- H2SiO3 (298 K): formation enthalpy (experimental) -1184.3 kJ/mol
- AgZn (ζ, 324 K): formation enthalpy (experimental) -12.9 kJ/mol
- Al0.1Ni0.9 (Ni solid solution, 298 K): formation enthalpy (experimental) -15.3 kJ/mol
- Nb2N (hexagonal): formation enthalpy (experimental) -248.7 kJ/mol